## Mg
Experimental results
heat of fusion: 8.78 kJ/mol

## HCl (solid)
Experimental results
heat of fusion: 2 kJ/mol

## InS
Experimental results
heat of fusion: 35.98 kJ/mol

## NpCl4
Experimental results
heat of fusion: 66.1 kJ/mol